composition, source, bulk modulus [GPa]
"LiF (Fm-3m, rocksalt, adiabatic)", measured, 67
Zr (298 K), measured, 94.9
"SrF2 (Fm-3m, fluorite, isothermal, 298 K)", measured, 70.09
"Fe (from single-crystal elastic constants, 300 K)", measured, 168
"CaFeSi2O6 (hedenbergite, adiabatic)", measured, 118
"Cu (Fm-3m, fcc)", measured, 134
"Np (Pnma, α, 298 K)", measured, 118
"Ag2Al2Si3O10(H2O)2 (powder, natrolite, before CH4 insertion, CH4 pressure medium, B' fixed at 4)", measured, 55
Na, measured, 7.63
"Ge (polycrystal, isotropic aggregate, averaged from measured single-crystal elastic constants, 300 K)", measured, 76
"BaO (adiabatic, 298 K)", measured, 70.7
Pt (298 K), measured, 282.7
"CaMgSi2O6 (diopside, isothermal)", measured, 113
"SiO2 (trigonal, Reuss value derived from single-crystal elastic constants, 293 K)", measured, 37.5
"LiH (natural Li isotopes, adiabatic, 298 K)", measured, 31.67
BaTe, measured, 35.8